Experimental results

## W4Nb26O77 (monoclinic cell)
Experimental results
unit cell: a = 29.74 Å, b = 3.82 Å, c = 25.98 Å

## Ti1.1Zr0.1Mn1.5V0.3 (P63/mmc, C14 Laves, 295 K)
Experimental results
unit cell: a = 4.91 Å, c = 8.06 Å

## MnO2 (ε, NiAs type)
Experimental results
unit cell: a = 2.79 Å, c = 4.41 Å

## CoAs3 (Im-3, skutterudite, 298 K)
Experimental results
unit cell: a = 8.21 Å

## Os (hcp)
Experimental results
unit cell: a = 2.73 Å, c = 4.32 Å

## TiSi (orthorhombic)
Experimental results
unit cell: a = 3.61 Å, b = 4.96 Å

## CsPbCl3 (cubic perovskite, above 47 C)
Experimental results
unit cell: a = 5.6 Å

## CaAlSiN3 (orthorhombic)
Experimental results
unit cell: a = 9.77 Å